composition	melting point (experimental) [°C]
Pt0.947W0.053 (5 wt% W)	1845
Na3Zr4F19 (incongruent)	537
CaCr2O4 (β)	2170
Y2SiO5 (C2/c, monoclinic C)	1980
YF3	1152
MgI2 (P-3m1)	633
Mg(NO3)2(H2O)6	89.3
MoO3 (orthorhombic)	802
Cr3B2	1960
SiO2 (α-tridymite (high-temperature form), metastable, superheated crystal)	1670
La2Ge3Se9 (incongruent)	760
H3SiBr	-94
NaI (Fm-3m, NaCl type)	651
Cs2LiYCl6 (Ce-doped)	640
Cu2GeSe3	788
WF6	0
EuB6 (cubic, CsCl type)	2660
Mg3P2	1200
SiO2	1734
PdAl3 (approximate)	785
Cd2Sb2Se3Te2 (incongruent)	635
Bi2Sr2CaCu2O8	880
Ag4Sn (P63/mmc, Mg type (hP2))	724
Mg2Ho (P63/mmc, MgZn2 type, incongruent (peritectic))	695
SnCl2	247.1
Nb	2450
TiBr4 (SnBr4 type)	39
PdSb	805
ScI3	953
Tl6Ge2Te6 (incongruent)	390
Mn3Al2(SiO4)3 (spessartite garnet)	1200
UB2 (hexagonal)	2365